composition, source, density [g/cm³]
Th(SO4)2 (290 K), measured, 4.225